Laboratory data

| formula | unit cell, experimental |
|---|---|
| URe2 (P63/mmc, C14, 486 K) | a = 5.433 Å, c = 8.561 Å |
| Fe3C (oP16) | a = 5.09 Å |
| NbN (hexagonal) | a = 2.98 Å, c = 11.27 Å |
| HAuCl4(H2O)4 (monoclinic) | a = 14.5 Å, b = 11.6 Å, c = 15 Å |
| Tl8.75Sn1.25Te6 (powder, tetragonal, 298 K) | a = 8.845 Å, c = 13.075 Å |
| SmGaO3 (orthorhombic) | a = 5.369 Å, b = 5.52 Å, c = 7.65 Å |
| Pu (δ', tetragonal, face-centred cell, 738 K) | a = 4.701 Å, c = 4.489 Å |
| Mg24Y5 (I-43m, αMn type) | a = 11.257 Å |
| YbAl0.60Mn0.40B4 (powder, α) | a = 5.901 Å, b = 11.411 Å, c = 3.44 Å |
| Cu (Fm-3m, fcc, 300 K) | a = 3.62 Å |
| HfN (film, activated reactive evaporation coating) | a = 4.527 Å |
| YB22C2N (R-3m, 12R) | a = 5.623 Å, c = 44.785 Å |
| AgCd2GaS4 (orthorhombic) | b = 6.939 Å |
| MnFe2O4.06 (Fd-3m, spinel, oxidized sample) | a = 8.509 Å |
| K2ZrSi3O9 (P-6, wadeite) | a = 6.93 Å, c = 10.18 Å |
| KTlF4 (P31) | a = 8.025 Å, c = 10.16 Å |
| LuTe (Fm-3m, NaCl type, 298 K) | a = 5.953 Å |
| Tb2CoMnO6 (double perovskite) | a = 5.294 Å, b = 5.601 Å, c = 7.542 Å |
| V3GaN (orthorhombic) | a = 2.95 Å, b = 10.3 Å, c = 7.931 Å |
| MgSO4(H2O)3 | a = 8.2 Å, b = 10.93 Å, c = 12.42 Å |
| InAsO4(H2O)2 (orthorhombic, axis setting with b < c < a) | b = 9.092 Å |
| HgBa2CuO4 (Hg-1201) | a = 3.85 Å, c = 9.5 Å |
| Pb10(PO4)6Cl2 (P63/m, apatite) | a = 9.993 Å |
| Tb (P63/mmc, hcp, 298 K) | a = 3.58 Å |
| ThGeS (powder, tetragonal) | c = 17.12 Å |
| YAlO3 (perovskite) | a = 5.18 Å, b = 5.32 Å, c = 7.375 Å |
| CuLa3SiSe7 (hexagonal) | c = 6.075 Å |
| Li7Sn3 (monoclinic, unique axis c, gamma 105.95 deg) | a = 9.45 Å, b = 8.56 Å, c = 4.72 Å |
| CeIrIn5 (P4/mmm, HoCoGa5 type) | a = 4.67 Å, c = 7.5 Å |
| PuTe1.8 (P4/nmm, tetragonal, Fe2As type) | a = 4.33 Å, c = 8.98 Å |
| InAs | a = 6.059 Å |
| CsScPdF6 (cubic) | a = 10.82 Å |